formula & method & isomer shift [mm/s] \\
\hline
FeCr2S4 (Fd-3m, spinel, relative to stainless steel; source at 25 °C, for Fe, 298 K) & experiment & 0.72 \\
Na4Fe(CN)5NO2 (relative to metallic Fe, for Fe, 146 K) & experiment & 0.063 \\